Q: What cohesive energy has been measured for Si (bulk heat of sublimation)?
A: 450 kJ/mol.